Experimental results

GaN (acceptor, radiation defect, for N interstitial) | experimental | defect level below the conduction band 1 eV